Laboratory data

When Sn (I41/amd, β (white tin), tetragonal, adiabatic, 301 K) is measured, the elastic constant C13 is 37.4 GPa. Researchers measured SiC (α) and found that its elastic constant C13 is 56 GPa. When CdS (P63mc, wurtzite) is measured, the elastic constant C13 is 45.7 GPa. Researchers measured TiO2 (P42/mnm, rutile) and found that its elastic constant C13 is 140 GPa. When CdS (greenockite, constant electric field, 298 K) is measured, the elastic constant C13 is 46.2 GPa. When ZnO is measured, the elastic constant C13 is 105.1 GPa. Researchers measured Mg2SiO4 (forsterite) and found that its elastic constant C13 is 66 GPa. When Nd is measured, the elastic constant C13 is 16.6 GPa.